Reported measurements

[measured] Ca2SiO4 (β, 298 K): standard entropy = 30.53 cal/(mol K)
[measured] Pu (298 K): standard entropy = 13 cal/(mol K)